Measured properties

| compound | saturation magnetisation [T], lab-measured |
|---|---|
| Ni (Fm-3m, fcc, 293 K) | 0.61 |
| CoFe2O4 (Fd-3m, inverse spinel, 298 K) | 0.534 |